Reported measurements

H (hexagonal) was studied experimentally, and its unit cell equals a = 3.75 Å, c = 6.12 Å. ScBr3 (R-3, BiI3 type) was studied experimentally, and its unit cell equals a = 6.66 Å, c = 18.8 Å. Ni(OH)2 (powder, β, battery-grade sample 3) was studied experimentally, and its unit cell equals c = 4.61 Å. As measured, (BiS)1.166(NbS2)2 (powder, misfit layer, bilayer (Q,H,H), Q (BiS) subcell of misfit structure, alpha 93.26 deg) is found to have a unit cell of a = 5.68 Å, b = 5.77 Å, c = 17.42 Å. Ba2TaO3N (I4/mmm, K2NiF4 type) was studied experimentally, and its unit cell equals a = 4.12 Å, c = 13.37 Å. Co0.5Mg0.5Al2O4 (Fd-3m, spinel, quenched from 1073 K) was studied experimentally, and its unit cell equals a = 8.1 Å. As measured, PbTeO3 (tetragonal) is found to have a unit cell of c = 11.93 Å. As measured, Li2SrSiS4 (tetragonal) is found to have a unit cell of a = 6.47 Å, c = 7.69 Å.